Task: give the experimental result for KCu4S3 (P4/mmm, KCu4S3 type).
Answer: unit cell a = 3.908 Å, c = 9.28 Å

Task: give the experimental result for Pd2HfAl (Fm-3m, polycrystal, L2_1 Heusler).
Answer: unit cell a = 6.376 Å

Task: give the experimental result for Cs0.95K0.05Cl (Fm-3m, NaCl type, 843 K).
Answer: unit cell a = 7.063 Å

Q: What unit cell has been measured for Nb3Cr1.5Al1.5C (Fd-3m, eta (filled Ti2Ni type))?
A: a = 11.69 Å.